Experimental results

Q: What elastic constant C22 has been measured for Mg1.86Fe0.14SiO4 (olivine, 298 K)?
A: 197.6 GPa.

Task: give the experimental result for HIO3 (α).
Answer: elastic constant C22 58 GPa

Q: What elastic constant C22 has been measured for Al6Si2O13 (mullite)?
A: 232.9 GPa.

Task: give the experimental result for (NH4)2BeF4 (220 K).
Answer: elastic constant C22 23.07 GPa

Task: give the experimental result for HIO3 (orthorhombic, 293 K).
Answer: elastic constant C22 54.5 GPa

Task: give the experimental result for Al4SiO8 (mullite, 298 K).
Answer: elastic constant C22 232.9 GPa

Q: What elastic constant C22 has been measured for Co2SiO4 (300 K)?
A: 194.7 GPa.

Q: What elastic constant C22 has been measured for Mn2SiO4 (olivine, 298 K)?
A: 165.6 GPa.

Task: give the experimental result for SrSO4 (celestite, 298 K).
Answer: elastic constant C22 106 GPa

Task: give the experimental result for Mg1.826Fe0.162SiO4 (olivine).
Answer: elastic constant C22 196 GPa

Task: give the experimental result for Gd2(MoO4)3.
Answer: elastic constant C22 71 GPa

Task: give the experimental result for MgSiO3 (orthorhombic perovskite, orthorhombic axes, Pbnm setting, 298 K).
Answer: elastic constant C22 525 GPa

Task: give the experimental result for LiGaO2.
Answer: elastic constant C22 120 GPa

Q: What elastic constant C22 has been measured for Bi2Mn4O10 (mullite-type, 298 K)?
A: 233 GPa.

Q: What elastic constant C22 has been measured for KB5O8(H2O)4 (orthorhombic, 293 K)?
A: 35.9 GPa.

Task: give the experimental result for CaB2Si2O8 (danburite, 298 K).
Answer: elastic constant C22 198 GPa